| formula | unit cell, experimental |
|---|---|
| Gd3MgFe3SiO12 (Ia-3d, garnet) | a = 12.385 Å |
| BeAl2O4 (chrysoberyl) | a = 4.42 Å, b = 9.39 Å, c = 5.47 Å |
| Si0.9B0.1V3 (Pm-3n, A15) | a = 4.72 Å |
| Cu9Gd2 | a = 5 Å, c = 13.9 Å |
| CuZn2InS4 (F-43m, sphalerite type) | a = 5.475 Å |
| CaFe2As2 (tetragonal) | c = 11.73 Å |
| HNO3(H2O)3 (orthorhombic, 85 K) | a = 9.485 Å, b = 14.684 Å, c = 3.436 Å |
| SiB6 (orthorhombic) | a = 14.346 Å, b = 18.226 Å, c = 9.848 Å |
| (TaSe4)3I (P4/mnc) | a = 9.477 Å, c = 19.071 Å |
| PbNd3N (Pm-3m, cubic antiperovskite) | a = 5.067 Å |
| Y (Im-3m, β (bcc), 1763 to 1782 K) | a = 4.11 Å |
| Mn2SiS4 (orthorhombic) | b = 7.424 Å |
| Ba2LiReO6 (cubic ordered perovskite) | a = 8.118 Å |
| PuO (fcc) | a = 4.958 Å |
| LiNbO3 (trigonal, 298 K) | a = 5.15 Å |
| Na2ZrSi3O9(H2O)3 (R32, hilairite) | a = 10.56 Å, c = 15.85 Å |